CuPbAsS3
Band gap: 1.33 eV

copper pyrovanadate
Band gap: 2.2 eV

copper cadmium germanium selenide
Band gap: 1.2 eV

Cu4SnS4
Band gap: 0.92 eV